In the laboratory, CdS (P63mc, wurtzite) shows an elastic constant C11 of 85.8 GPa.
In the laboratory, Al4SiO8 (mullite, 298 K) shows an elastic constant C11 of 279.5 GPa.
According to lab measurements, TeO2 (paratellurite, constant electric field) has an elastic constant C11 of 56 GPa.
In the laboratory, ZnS (sphalerite, 298 K) shows an elastic constant C11 of 102 GPa.
In the laboratory, KCl0.422Br0.578 (298 K) shows an elastic constant C11 of 36.55 GPa.
In the laboratory, GaAs (cubic, adiabatic, 298 K) shows an elastic constant C11 of 119 GPa.
According to lab measurements, Nb (bcc) has an elastic constant C11 of 236 GPa.
In the laboratory, MgAl2O4 shows an elastic constant C11 of 299 GPa.
In the laboratory, CdIn2S4 (spinel, 300 K) shows an elastic constant C11 of 121.5 GPa.
In the laboratory, Co (P63/mmc, hcp, 523 K) shows an elastic constant C11 of 291 GPa.
In the laboratory, AlPO4 (berlinite) shows an elastic constant C11 of 69.3 GPa.
According to lab measurements, Cd (P63/mmc, hcp, 293 K) has an elastic constant C11 of 114.4 GPa.